Experimental results

As measured, Cu (stage III annealing) is found to have a vacancy migration energy of 0.7 eV.